Laboratory data

Experiments find that NdMn2Si2 (I4/mmm, powder, ThCr2Si2 type, for Mn-Si, 293 K) has a bond length of 2.3 Å.
Experiments find that Cu2ZrF8(H2O)12 (C2/c, monoclinic, shorter distance in distorted octahedron, for Cu-O) has a bond length of 1.9 Å.